Measured properties

- Mg2SiO4 (forsterite, 0.63 cm thick): breakdown field (experimental) 0.15 MV/cm